Measured properties

KMgBr3(H2O)6 (at 589 nm, middle principal value) by measurement -> refractive index 1.535